Measurements on Ar (solid, 50 K) yield a density of 1715 kg/m³. Measurements on ScVO4 (I41/amd) yield a density of 3600 kg/m³. Measurements on Be (800 K) yield a density of 1810 kg/m³. Measurements on W (2000 K) yield a density of 18760 kg/m³.